Measured properties

- Pt (273 K): resistivity (experimental) 10 μΩ cm
- Ni (printed as conductivity): resistivity (experimental) 6.9 μΩ cm
- K (polycrystal, 150 K): resistivity (experimental) 3 μΩ cm
- W (bulk): resistivity (experimental) 5.7 μΩ cm
- Cu0.977Al0.023 (alloy, 1 wt% Al, 293 K): resistivity (experimental) 4.6 μΩ cm
- GdB6 (Pm-3m, CaB6 type): resistivity (experimental) 45 μΩ cm
- Fe80B20 (amorphous): resistivity (experimental) 134 μΩ cm
- TiSe2 (P-3m1, 1e+20 carriers per cm³, C6 (CdI2 type), p-type, semimetal, in the basal plane, 298 K): resistivity (experimental) 1320 μΩ cm
- YB2 (P6/mmm, polycrystal, AlB2 type): resistivity (experimental) 16 μΩ cm
- Li (electrical conductivity): resistivity (experimental) 9.4 μΩ cm
- Pd (273 K): resistivity (experimental) 10 μΩ cm
- NbTe2 (300 K): resistivity (experimental) 130 μΩ cm